Laboratory data

As measured, RhSi (B31) is found to have a unit cell of b = 3.061 Å, c = 6.311 Å. BaIr0.3Mn0.7O3 (R-3m, 9R) was studied experimentally, and its unit cell equals a = 5.699 Å, c = 21.278 Å. Lu4Ru7Ge6 (Im-3m, U4Re7Si6 type) was studied experimentally, and its unit cell equals a = 8.256 Å. Ni48Mn39In9Si4 (polycrystal, 10M monoclinic martensite, ribbon annealed at 1173 K, 298 K) was studied experimentally, and its unit cell equals a = 4.41 Å, b = 5.899 Å, c = 21.257 Å. TiS1.5Te0.5 was studied experimentally, and its unit cell equals a = 3.501 Å, c = 5.961 Å. K0.10MoO2 (polycrystal, monoclinic MoO2 type, nominal K content, oxygen-deficient (delta unspecified)) was studied experimentally, and its unit cell equals a = 5.602 Å, b = 4.854 Å, c = 5.621 Å. Th0.9Ge2 (oC12) was studied experimentally, and its unit cell equals a = 16.64 Å, b = 4.023 Å, c = 4.16 Å. As measured, Na3AlF6 (cryolite, monoclinic) is found to have a unit cell of a = 5.4 Å, b = 5.6 Å, c = 7.776 Å. As measured, Ge2Pt3 (oC20) is found to have a unit cell of b = 12.236 Å, c = 7.544 Å. As measured, Y0.9Pr0.1Ba2Cu3O6.64 (ceramic, orthorhombic) is found to have a unit cell of a = 3.82 Å, b = 3.886 Å, c = 11.675 Å. As measured, TlBa2Ca2Cu3O9 (tetragonal) is found to have a unit cell of a = 3.84 Å, c = 15.88 Å. As measured, CaSnO3 (perovskite (E2_1), indexed as cubic perovskite type) is found to have a unit cell of a = 3.93 Å. As measured, Na2TeO4 (monoclinic) is found to have a unit cell of a = 10.632 Å, b = 5.161 Å, c = 13.837 Å. As measured, MgCaZn (P63/mmc, η', hexagonal, metastable precipitate in Mg alloy) is found to have a unit cell of a = 5.6 Å, c = 10.4 Å. CdEr2S4 (Fd-3m, spinel) was studied experimentally, and its unit cell equals a = 11.19 Å. As measured, SmFCl (P4/nmm, PbFCl type) is found to have a unit cell of a = 4.135 Å, c = 6.992 Å. As measured, Sr2P2O7 (α) is found to have a unit cell of a = 8.87 Å, c = 5.39 Å. Pb(Lu0.5Nb0.5)O3 (perovskite, monoclinic) was studied experimentally, and its unit cell equals a = 4.152 Å. As measured, LiNiO2 (layered, hexagonal) is found to have a unit cell of a = 2.88 Å, c = 14.18 Å. As measured, FeZn9 (δ1, hexagonal) is found to have a unit cell of a = 12.8 Å, c = 57.6 Å. As measured, PuF4 (monoclinic) is found to have a unit cell of a = 12.62 Å. As measured, UTl3 (Pm-3m, Cu3Au type) is found to have a unit cell of a = 4.675 Å. As measured, ThB4 (P4/mbm, UB4 type) is found to have a unit cell of a = 7.25 Å, c = 4.113 Å. Cu2HgI4 (E3_1 type) was studied experimentally, and its unit cell equals a = 6.09 Å. InAs (cubic) was studied experimentally, and its unit cell equals a = 6.048 Å. As measured, Bi4V2.1O11 (powder, body-centred tetragonal, γ-Bi4V2O11 type, oxygen content 11±δ, crystallised at 593 K, 10 nm crystallites) is found to have a unit cell of a = 3.934 Å, c = 15.37 Å. Er9La10S27 was studied experimentally, and its unit cell equals a = 29.71 Å, b = 3.94 Å, c = 21.83 Å. As measured, La0.7Ba0.3TiO3 (powder, orthorhombic perovskite, Ibmm) is found to have a unit cell of a = 5.588 Å, b = 5.589 Å, c = 7.913 Å. As measured, Zn(CN)2 (P-43m, C3, cubic) is found to have a unit cell of a = 5.89 Å. As measured, WSe2 is found to have a unit cell of a = 3.3 Å. Ir2La (Fd-3m, C15 Cu2Mg type) was studied experimentally, and its unit cell equals a = 7.688 Å. As measured, Pb(Ni0.33Ta0.67)O3 (perovskite) is found to have a unit cell of a = 4.01 Å.